{"formula": "FeO(OH) (lepidocrocite, orthorhombic)", "source": "experimental", "unit cell": "a = 3.868 Å, b = 12.525 Å, c = 3.066 Å"}
{"formula": "Dy (P63/mmc, hcp, 298 K)", "source": "experimental", "unit cell": "a = 3.57 Å"}
{"formula": "YBa2Cu3O6.99 (polycrystal)", "source": "experimental", "unit cell": "a = 3.821 Å, b = 3.885 Å, c = 11.684 Å"}
{"formula": "Ba2Al2(OH)10 (triclinic cell)", "source": "experimental", "unit cell": "a = 6.704 Å, b = 5.758 Å, c = 6.179 Å"}
{"formula": "Mn72Ga28 (I4/mmm, film, D0_22, epitaxial on Pt-buffered MgO(001), along a)", "source": "experimental", "unit cell": "a = 3.91 Å"}
{"formula": "InSe (rhombohedral)", "source": "experimental", "unit cell": "a = 4.02 Å, c = 25.05 Å"}
{"formula": "Na (α, hP2, below 36 K)", "source": "experimental", "unit cell": "a = 3.767 Å, c = 6.154 Å"}
{"formula": "CaMnSiO4 (glaucochroite (olivine), Pbnm setting, natural mineral)", "source": "experimental", "unit cell": "a = 4.92 Å, b = 11.19 Å, c = 6.51 Å"}
{"formula": "WB (β, CrB type, orthorhombic, axis setting with c longest)", "source": "experimental", "unit cell": "a = 3.07 Å, c = 8.46 Å"}
{"formula": "PtO2 (orthorhombic distorted rutile)", "source": "experimental", "unit cell": "a = 4.487 Å, b = 4.536 Å, c = 3.137 Å"}
{"formula": "LaGaO3 (orthorhombic perovskite-like)", "source": "experimental", "unit cell": "a = 5.526 Å, b = 5.473 Å, c = 7.767 Å"}
{"formula": "Cu5Si (beta-Mn type (A13))", "source": "experimental", "unit cell": "a = 6.21 Å"}
{"formula": "Zn1.2Cd0.8SnO4 (Fd-3m, spinel)", "source": "experimental", "unit cell": "a = 8.88 Å"}
{"formula": "Fe1.18Ti1.82O5 (pseudobrookite)", "source": "experimental", "unit cell": "a = 9.801 Å, b = 10.031 Å, c = 3.745 Å"}
{"formula": "K5Hg7 (orthorhombic)", "source": "experimental", "unit cell": "a = 10.06 Å, b = 19.45 Å, c = 8.34 Å"}
{"formula": "Nb0.82Rh0.18 (α-Nb)", "source": "experimental", "unit cell": "a = 3.245 Å"}
{"formula": "Na4Sc2Si4O13", "source": "experimental", "unit cell": "a = 14.442 Å, b = 5.288 Å, c = 14.219 Å"}
{"formula": "Ca9.8Na0.06(PO4)6(OH)1.6(H2O)1.2 (P63/m, apatite)", "source": "experimental", "unit cell": "a = 9.415 Å, c = 6.879 Å"}
{"formula": "Hf6Cu7Zn16 (Fm-3m, G phase, Mg6Cu16Si7 type, nominal composition)", "source": "experimental", "unit cell": "a = 12.01 Å"}
{"formula": "ZnTe (cF8)", "source": "experimental", "unit cell": "a = 6.1 Å"}
{"formula": "U (Im-3m, γ (bcc), 1048 to 1405 K)", "source": "experimental", "unit cell": "a = 3.534 Å"}
{"formula": "Cu3Au (simple cubic, cP4)", "source": "experimental", "unit cell": "a = 3.749 Å"}
{"formula": "Ba3Lu4O9", "source": "experimental", "unit cell": "a = 6.022 Å, c = 24.77 Å"}
{"formula": "Na4.5(Se2)0.35(H2O)2Al4Si8O24 (cancrinite type)", "source": "experimental", "unit cell": "a = 12.639 Å, c = 5.157 Å"}